Q: What optical gap has been measured for CdS (film, cubic, layer in ZnSe/CdS bilayer film, optical absorption)?
A: 2.48 eV.

Q: What optical gap has been measured for La2S3 (I-43d, film, γ, Th3P4 type, approximate absorption edge, optical absorption, 298 K)?
A: 3.0 eV.

Task: give the experimental result for CuCrO2 (film, delafossite, Mg-doped, spray coated).
Answer: optical gap 3.08 eV

Q: What optical gap has been measured for In2S3 (γ, As-doped, absorption, 300 K)?
A: 1.88 eV.

Q: What optical gap has been measured for HfS2 (P-3m1, C6)?
A: 1.96 eV.

Q: What optical gap has been measured for RuAs2 (direct, approximate, 300 K)?
A: 0.8 eV.

Q: What optical gap has been measured for ZnTe (film, sputtered, substrate at 150 °C)?
A: 2.34 eV.

Q: What optical gap has been measured for CdTe (film, 5% Cu-doped, air-annealed at 300 °C, optical transmission)?
A: 1.58 eV.

Task: give the experimental result for ZnO (film, direct, annealed at 373 K, Tauc plot).
Answer: optical gap 3.2 eV

Q: What optical gap has been measured for TaON (powder, baddeleyite-type, absorption edge at 520 nm)?
A: 2.5 eV.

Q: What optical gap has been measured for TiO2 (I41/amd, powder, anatase, measured on mixed anatase-rutile powder, Tauc plot)?
A: 3.2 eV.

Task: give the experimental result for SrCu2O2 (film, undoped).
Answer: optical gap 3.3 eV